Measurements on ZnO (film, heavily Ga,In-codoped (3 wt% Ga2O3, 0.25 wt% In2O3 source), 400.0 nm thick, on glass, Hall, 298 K) yield an electron mobility of 29.8 cm²/(V s).